{"formula": "Cs2GeP4O13 (P-1, Cs2TiP4O13 type, P3 site, shortest (terminal) bond, for P-O)", "source": "lab-measured", "bond length [Å]": 1.473}
{"formula": "SnCl4(SeOCl2)2 (short covalent Se-Cl bond, trans to a 3.01 A contact, for Se-Cl)", "source": "lab-measured", "bond length [Å]": 2.132}
{"formula": "TlI3 (Pnma, shorter bond of asymmetric triiodide, for I-I, 300 K)", "source": "lab-measured", "bond length [Å]": 2.826}
{"formula": "Na2Si2O5 (β, mean, bridging O (Si-O-Si), for Si-O)", "source": "lab-measured", "bond length [Å]": 1.64}
{"formula": "Be (hcp, for Be-Be)", "source": "lab-measured", "bond length [Å]": 2.24}
{"formula": "Fe0.9Cu0.1NbO4 (P2/c, polycrystal, monoclinic, nominal composition, for Fe-O, 298 K)", "source": "lab-measured", "bond length [Å]": 2.03}
{"formula": "MnNiGe0.95In0.05 (for Ni-Ge, 298 K)", "source": "lab-measured", "bond length [Å]": 2.4}
{"formula": "MgPt(CN)4(H2O)7 (intra-chain Pt-Pt stacking distance, for Pt-Pt)", "source": "lab-measured", "bond length [Å]": 3.155}
{"formula": "Na2SiO3 (Cmc21, average, for Na-O)", "source": "lab-measured", "bond length [Å]": 2.38}
{"formula": "KICl4(H2O) (second of four unequal bonds in ICl4- ion, for I-Cl)", "source": "lab-measured", "bond length [Å]": 2.47}
{"formula": "Nd2O2SO4 (C2/c, powder, monoclinic C2/c, shortest of several RE-O distances, for Nd-O)", "source": "lab-measured", "bond length [Å]": 2.26}
{"formula": "NbSe3 (P21/m, NbSe3 type, monoclinic, Nb I-Se(3), prism base, for Nb-Se)", "source": "lab-measured", "bond length [Å]": 2.636}
{"formula": "YPt2Al3 (Cmmm, for Y-Al)", "source": "lab-measured", "bond length [Å]": 3.29}
{"formula": "Te5O4F22 (I41/a, mean, outer octahedra, for Te-F)", "source": "lab-measured", "bond length [Å]": 1.81}
{"formula": "Pt (Fm-3m, fcc, for Pt-Pt)", "source": "lab-measured", "bond length [Å]": 2.76}
{"formula": "Ca2B6O11(H2O)5 (colemanite, phase II, hydroxyl O(6)-H(63), primed, for O-H, 253 K)", "source": "lab-measured", "bond length [Å]": 1.05}
{"formula": "Na2Sn(OH)6 (R-3, for Sn-O)", "source": "lab-measured", "bond length [Å]": 2.061}
{"formula": "Ca0.75Y0.25S1.125 (Fm-3m, powder, NaCl type, mean cation-S distance, cation vacancies, prepared at 1200 C, for (Ca,Y)-S)", "source": "lab-measured", "bond length [Å]": 2.827}
{"formula": "BaCrO3 (R-3m, 27R, Cr(1)-O(2), for Cr-O)", "source": "lab-measured", "bond length [Å]": 1.972}
{"formula": "CeFeSi (P4/nmm, PbFCl type, for Fe-Fe)", "source": "lab-measured", "bond length [Å]": 2.872}
{"formula": "La0.7Sr0.3Mn0.9Zr0.1O3 (for Mn-O, 298 K)", "source": "lab-measured", "bond length [Å]": 1.9566}
{"formula": "ICl (β, longer of two intramolecular bonds, for I-Cl)", "source": "lab-measured", "bond length [Å]": 2.44}
{"formula": "InSb (for In-Sb)", "source": "lab-measured", "bond length [Å]": 2.81}
{"formula": "Hf (close-packed hexagonal, for Hf-Hf, 298 K)", "source": "lab-measured", "bond length [Å]": 3.16}